Experimental results

compound	saturation magnetisation (experimental) [T]
Mn0.6Mg0.4Fe2O4 (ceramic, sintered, density 4.59 g/cm3)	0.388
Fe (saturation at 0 K)	2.187
Fe (technically pure, 298 K)	2.158
Ba2Co2Fe12O22 (Y-type, 298 K)	0.23
Gd0.95Tb0.75Er1.3Al0.5Fe4.5O12 (Ia-3d, garnet, flux-grown)	0.0181
Fe (99.88% Fe)	2.115
BaMn2Fe16O27 (W-type hexagonal ferrite, 293 K)	0.39
Ba4Zn0.8Co1.2Fe36O60 (polycrystal, U-type hexaferrite)	0.3239
MnGa (P4/mmm, L1_0)	0.78
Ti0.97V0.03O2 (film, oxygen-deficient film, maximum achieved, strongly dependent on fabrication, 298 K)	0.0528
Ni0.78Fe0.22 (fcc, 78.5% Ni, quenched from 600 C)	1.08
Fe2O3 (γ, spinel)	0.5